Experimental results

According to lab measurements, TiO2 (P42/mnm, ceramic, rutile) has a linear thermal expansion coefficient of 7 10⁻⁶/K.
According to lab measurements, TiN (cubic, 866 to 1700 K) has a linear thermal expansion coefficient of 9 10⁻⁶/K.
According to lab measurements, Th0.9Sr0.1O1.9 (293 to 1173 K) has a linear thermal expansion coefficient of 9.4 10⁻⁶/K.
According to lab measurements, Pu (α, monoclinic, mean of the three principal coefficients, 294 to 377 K) has a linear thermal expansion coefficient of 55 10⁻⁶/K.
According to lab measurements, Gd (along c, 500 K) has a linear thermal expansion coefficient of 12 10⁻⁶/K.
According to lab measurements, Ru (along a, 293 K) has a linear thermal expansion coefficient of 6.6 10⁻⁶/K.
According to lab measurements, MgO (powder, fine-grained sample, 373 K) has a linear thermal expansion coefficient of 12 10⁻⁶/K.
In the laboratory, ZnS (cubic, temperature range uncertain) shows a linear thermal expansion coefficient of 7.1 10⁻⁶/K.
In the laboratory, Al2O3 (ceramic, typical value) shows a linear thermal expansion coefficient of 7.4 10⁻⁶/K.
In the laboratory, Au0.267Ag0.733 (273 to 373 K) shows a linear thermal expansion coefficient of 18 10⁻⁶/K.
In the laboratory, Be (in the basal plane, 113 to 133 K) shows a linear thermal expansion coefficient of 2.8 10⁻⁶/K.
According to lab measurements, Fe (1173 K) has a linear thermal expansion coefficient of 15 10⁻⁶/K.